Researchers measured Ba7Nb3.8Cr0.2MoO20.1 (hexagonal perovskite-related, 3d3/2, for Nb) and found that its core-level binding energy is 210 eV.